Experimental results

Experiment gives Al2O3 (ceramic, 99.5% alumina) a thermal conductivity of 36.78 W/(m K). Experiments find that ThO2 (1273 K) has a thermal conductivity of 2.55 W/(m K). Experiment gives SiC (beta, 173 K) a thermal conductivity of 223 W/(m K). Experiment gives CaF2 (cubic, 293 K) a thermal conductivity of 8 W/(m K).